By experiment, one obtains for Ni (film, initial value, falls with coverage, for O2, 77 K) a heat of adsorption of 70 kcal/mol.
By experiment, one obtains for Ni ((100) face, low coverage, per adsorbed atom, for O) a heat of adsorption of 130 kcal/mol.
By experiment, one obtains for ZnO (initial heat, fast chemisorption, for C2H4) a heat of adsorption of 25.2 kcal/mol.
Measurements on Re (initial heat, for CO) yield a heat of adsorption of 62 kcal/mol.
By experiment, one obtains for W ((100) face, desorption energy, dilute adlayer, for Ba) a heat of adsorption of 87 kcal/mol.
By experiment, one obtains for Pd ((100) face, zero coverage, for CO, 77 K) a heat of adsorption of 35.7 kcal/mol.
Measurements on Cu2O (chemisorption, low coverage, surface pre-reduced in hydrogen, for H2, 298 K) yield a heat of adsorption of 27 kcal/mol.
By experiment, one obtains for Mn (film, initial heat, evaporated film, for H2) a heat of adsorption of 17 kcal/mol.